Ca2SiO4 (α'H, high-temperature polymorph) by measurement -> unit cell a = 5.6 Å, b = 9.32 Å, c = 6.9 Å
Fe7S8 (~B8 superstructure, monoclinic) by measurement -> unit cell a = 6.86 Å, b = 11.9 Å, c = 22.7 Å
TaZn2 (P63/mmc, MgZn2 type (C14)) by measurement -> unit cell a = 5.07 Å, c = 8.21 Å
Gd2Fe17 (R-3m, Th2Zn17 type) by measurement -> unit cell a = 8.497 Å, c = 12.42 Å
CaMg(SiO3)2 (diopside) by measurement -> unit cell a = 9.71 Å, b = 8.89 Å, c = 5.24 Å
Th0.9Nd0.1O1.95 (Fm-3m, fluorite) by measurement -> unit cell a = 5.594 Å
Co2Gd (Fd-3m, C15 Cu2Mg type) by measurement -> unit cell a = 7.255 Å
AgPb3MnSb5S12 (uchucchacuaite, orthorhombic) by measurement -> unit cell b = 19.32 Å
RbCN (cP12) by measurement -> unit cell a = 6.82 Å
Fe0.562Cr0.242Mo0.196 (I-43m, χ (α-Mn type), composition converted from nominal wt%) by measurement -> unit cell a = 8.991 Å
Ce4Si3S12 (trigonal) by measurement -> unit cell a = 19.14 Å
CrBe2 (P63/mmc, MgZn2 type) by measurement -> unit cell a = 4.259 Å, c = 6.975 Å